Task: give the experimental result for AgBr (photogenerated holes).
Answer: hole mobility 1 cm²/(V s)

Task: give the experimental result for FeSi2 (film, β, epitaxial film on Si(001), Hall, 300 K).
Answer: hole mobility 20 cm²/(V s)

Q: What hole mobility has been measured for Al0.33Ga0.67As (film, 1.1e+18 carriers per cm³, Be-implanted p-type, annealed 800 C 11 s, Hall, 298 K)?
A: 85 cm²/(V s).

Task: give the experimental result for PbS (rock salt, 300 K).
Answer: hole mobility 620 cm²/(V s)

Task: give the experimental result for CuFeO2 (film, p-type, sol-gel film annealed at 700 C).
Answer: hole mobility 0.7 cm²/(V s)

Task: give the experimental result for GaAs (7.8e+17 carriers per cm³, p-type, Zn-doped, Hall, 298 K).
Answer: hole mobility 150 cm²/(V s)

Q: What hole mobility has been measured for C (Fd-3m, diamond, 298 K)?
A: 1500 cm²/(V s).

Task: give the experimental result for ZnO (film, 9.5e+12 carriers per cm³, p-type, N-doped (0.2% NH3 flow), as-grown MOCVD film, Hall).
Answer: hole mobility 4.39 cm²/(V s)